{"formula": "GaAs (weighted average)", "source": "experimental", "hole mass [m_e]": 0.5}
{"formula": "PbTe (L valley, longitudinal, 298 K)", "source": "experimental", "hole mass [m_e]": 0.27}
{"formula": "Si (diamond, heavy holes)", "source": "experimental", "hole mass [m_e]": 0.49}
{"formula": "PbS (p-type, band edge, L-point ellipsoid, longitudinal, 1.2 to 4.2 K)", "source": "experimental", "hole mass [m_e]": 0.105}
{"formula": "GaSb (F-43m, zincblende, H along [110], heavy holes, 12 to 20 K)", "source": "experimental", "hole mass [m_e]": 0.36}
{"formula": "InAs", "source": "experimental", "hole mass [m_e]": 0.3}
{"formula": "C (Fd-3m, 1e+16 carriers per cm³, diamond, type IIb, p-type, 300 K)", "source": "experimental", "hole mass [m_e]": 1.1}
{"formula": "GaAs (along [100], light holes)", "source": "experimental", "hole mass [m_e]": 0.082}
{"formula": "PbTe (band curvature mass, transverse)", "source": "experimental", "hole mass [m_e]": 0.02}
{"formula": "SiC (P63mc, 6H)", "source": "experimental", "hole mass [m_e]": 0.92}
{"formula": "GaN (4 K)", "source": "experimental", "hole mass [m_e]": 0.6}
{"formula": "CdAs2 (tetragonal, longitudinal)", "source": "experimental", "hole mass [m_e]": 0.094}